Reported measurements

[experimental] Cd (298 K): thermal conductivity = 97 W/(m K)
[experimental] Si3N4 (crystalline, 293 K): thermal conductivity = 19 W/(m K)
[experimental] BeO (ceramic, 293 K): thermal conductivity = 260 W/(m K)
[experimental] Cu (113 K): thermal conductivity = 450 W/(m K)